According to lab measurements, SiO2 (α-quartz) has an elastic constant C11 of 90 GPa.

According to lab measurements, Ca5(PO4)3F (fluoroapatite) has an elastic constant C11 of 150.5 GPa.

In the laboratory, Cd (P63/mmc, hcp) shows an elastic constant C11 of 116 GPa.

According to lab measurements, Mo has an elastic constant C11 of 455 GPa.

According to lab measurements, C (Fd-3m, diamond, 12C isotope (100%)) has an elastic constant C11 of 1079.9 GPa.

In the laboratory, CaF2 (fluorspar, 298 K) shows an elastic constant C11 of 164.4 GPa.

In the laboratory, Ta (Im-3m, bcc) shows an elastic constant C11 of 266.32 GPa.

According to lab measurements, Ag3SbS3 (pyrargyrite) has an elastic constant C11 of 52.7 GPa.